Values from experiment

| compound | formation enthalpy [kJ/mol], measured |
|---|---|
| Be(OH)2 (orthorhombic) | -905 |
| Zr(SeO3)2 (298.15 K) | -1609.5 |
| As2O4 (298 K) | -800.1 |
| RbCl (Fm-3m, NaCl type, 298 K) | -430.5 |